Measured properties

Experiments find that Ca4Y6Si4P2O26 (P63/m, apatite) has a unit cell of a = 9.35 Å, c = 6.82 Å.